Table 4. Band-gap energy of some solids
Material	Eg (eV)
Zn2In2S5	2.62
Pb7Sb8S19	1.4